{"formula": "SiC (P63mc, 4H, below 5 K, 5 K)", "source": "experimental", "band gap [eV]": 3.26}
{"formula": "AgNbO3", "source": "experimental", "band gap [eV]": 2.86}
{"formula": "GeAs2 (Pbam, orthorhombic GeAs2 type)", "source": "experimental", "band gap [eV]": 1.06}
{"formula": "Ga2O3 (β)", "source": "experimental", "band gap [eV]": 4.85}
{"formula": "GeBi4Te7 (electrical resistivity)", "source": "experimental", "band gap [eV]": 0.21}
{"formula": "GaAs (F-43m, zincblende, extrapolated to 0 K, electrical measurements, 0 K)", "source": "experimental", "band gap [eV]": 1.5}
{"formula": "RbF (direct)", "source": "experimental", "band gap [eV]": 10.3}
{"formula": "HgGa2S4 (I-4, thiogallate, indirect, optical, 300 K)", "source": "experimental", "band gap [eV]": 2.79}
{"formula": "GaAs (linear extrapolation to 0 K from high-temperature carrier concentration, intrinsic carrier concentration)", "source": "experimental", "band gap [eV]": 1.53}
{"formula": "GaSb (direct, 300 K)", "source": "experimental", "band gap [eV]": 0.73}
{"formula": "Ca3Si4 (film, indirect; film composition close to Ca3Si4)", "source": "experimental", "band gap [eV]": 0.63}
{"formula": "Bi2Se3 (direct)", "source": "experimental", "band gap [eV]": 0.3}
{"formula": "MnSi1.67 (higher manganese silicide, thermal gap from intrinsic conduction at 700-1000 C, intrinsic electrical conductivity)", "source": "experimental", "band gap [eV]": 0.6}
{"formula": "Al0.35Ga0.65As (direct)", "source": "experimental", "band gap [eV]": 1.93}
{"formula": "GaN (film, cubic, on MgO (001), modulated photoreflectance and photoluminescence, 10 K)", "source": "experimental", "band gap [eV]": 3.3}
{"formula": "ZnS (extrapolated to 0 K, 0 K)", "source": "experimental", "band gap [eV]": 3.91}